compound & method & Néel temperature [K] \\
\hline
Ca2FeMnO5 (brownmillerite, approximate, Gy-type order) & experiment & 407 \\